Experimental results

Measurements on K3NaFeCl6 (rinneite) yield a density of 2.35 g/cm³.